Experiments find that LiIO3 (α, 295 K) has a volume thermal expansion coefficient of 97 10⁻⁶/K. Experiment gives Na (from analytical expression for expansivity data, 370.2 K) a volume thermal expansion coefficient of 232 10⁻⁶/K. Experiment gives H2 (P63/mmc, hcp, normal hydrogen (75% ortho), in equilibrium with vapour, 5 K) a volume thermal expansion coefficient of 680 10⁻⁶/K. Experiments find that N2 (Pa-3, α, 10 K) has a volume thermal expansion coefficient of 200 10⁻⁶/K.